Laboratory data

- EuRu4P12 (filled skutterudite, sample contains some Eu3+, for Eu): effective paramagnetic moment (experimental) 6.57 μB
- Gd5Si1.01Ge2.99 (monoclinic, for Gd): effective paramagnetic moment (experimental) 7.51 μB
- EuRu4As12 (Im-3, filled skutterudite, for Eu): effective paramagnetic moment (experimental) 8.31 μB
- Ca12Mn19N23 (per formula unit, only 1 of 19 Mn carries a localized moment, for Mn): effective paramagnetic moment (experimental) 2.7 μB
- HoCo2Ge2 (for Ho): effective paramagnetic moment (experimental) 10 μB
- PrNi1.95Al0.05 (for Pr): effective paramagnetic moment (experimental) 3.66 μB
- TlFeCl3 (fit above about 80 K, for Fe): effective paramagnetic moment (experimental) 5.61 μB
- GdRu4P12 (Im-3, filled skutterudite, Curie-Weiss fit above 100 K, for Gd): effective paramagnetic moment (experimental) 8.04 μB
- CaLaBaCu2.91Fe0.09O7 (Curie-Weiss fit 80-300 K, whole moment assigned to Fe, for Fe): effective paramagnetic moment (experimental) 4.1344 μB
- ErSi (Cmcm, for Er): effective paramagnetic moment (experimental) 9.38 μB
- Ce2O3 (apparent moment at room temperature, for Ce, 298 K): effective paramagnetic moment (experimental) 2.35 μB
- MnRh2O4 (Fd-3m, spinel, for Mn): effective paramagnetic moment (experimental) 5.81 μB
- MnF2 (P42/mnm, rutile, Curie-Weiss fit above about 80 K, for Mn): effective paramagnetic moment (experimental) 5.73 μB
- KCrS2 (R-3m, α-NaFeO2 type, from Curie-Weiss law, for Cr): effective paramagnetic moment (experimental) 4 μB
- La0.9Ca0.1MnO3 (Curie-Weiss fit at 1610 Oe, for Mn): effective paramagnetic moment (experimental) 4.94 μB
- YbBa2Cu3O7 (for Yb): effective paramagnetic moment (experimental) 3.52 μB
- TbNiSb (for Tb): effective paramagnetic moment (experimental) 10.2 μB
- Y3Fe62B14 (Curie-Weiss fit above Tc, for Fe): effective paramagnetic moment (experimental) 4.18 μB
- PrNi2B2C (powder, for Pr): effective paramagnetic moment (experimental) 3.142 μB
- Mn0.059(Cu0.57Zr0.43)0.941 (amorphous, Curie-Weiss fit with temperature-independent term, for Mn): effective paramagnetic moment (experimental) 1.6 μB
- EuFe4P12 (Im-3, filled skutterudite, per formula unit, one Eu each, for Eu): effective paramagnetic moment (experimental) 6.2 μB
- ZnFeF5(H2O)2 (Curie-Weiss fit 200-300 K, for Fe): effective paramagnetic moment (experimental) 5.95 μB
- UPt2Si2 (P4/nmm, CaBe2Ge2 type, for U, in the basal plane): effective paramagnetic moment (experimental) 3.39 μB
- CeRhSi3 (I4mm, BaNiSn3 type, Curie-Weiss fit above about 150 K, for Ce, along a): effective paramagnetic moment (experimental) 2.65 μB
- ErNi0.90Al1.10 (P-62m, Fe2P type, for Er): effective paramagnetic moment (experimental) 9.85 μB
- HoFe4P12 (Im-3, filled skutterudite, per formula unit, one rare-earth atom, for Ho): effective paramagnetic moment (experimental) 10.43 μB
- NOIrF6 (room-temperature value, susceptibility almost temperature independent, for Ir, 298 K): effective paramagnetic moment (experimental) 1.23 μB
- Cs2VF6 (for V): effective paramagnetic moment (experimental) 2.03 μB
- CeGa (fit above about 73 K, for Ce): effective paramagnetic moment (experimental) 2.73 μB
- TbFe4As12 (Im-3, polycrystal, filled skutterudite, fit above 150 K, for Tb): effective paramagnetic moment (experimental) 9.76 μB
- Pr2.4Ir1.6O7 (Fd-3m, polycrystal, pyrochlore, off-stoichiometric Pr(2+x)Ir(2-x)O(7+delta), x = 0.4(3), delta undetermined; fit above 100 K with constant term, for Pr): effective paramagnetic moment (experimental) 3 μB
- K3MoCl6(H2O)2 (approximate, common value for three compounds, for Mo): effective paramagnetic moment (experimental) 3.7 μB